Table 2. Band gap of some solids
Material	E_g (eV)
Ce5Si3	0
Zr2Ru3Si4	0